Laboratory data

## Na6TeW6O24(H2O)22
Measured results
unit cell: a = 10.27 Å, b = 10.57 Å, c = 11.1 Å

## Ca2SiO4 (β, P2_1/n setting, no stabilizer)
Measured results
unit cell: a = 5.5 Å, b = 6.75 Å, c = 9.3 Å

## SrFFeAs (P4/nmm, tetragonal)
Measured results
unit cell: a = 3.99 Å, c = 8.95 Å

## Ta3Ge (I-4, high-temperature, Fe3P type)
Measured results
unit cell: a = 10.36 Å, c = 5.16 Å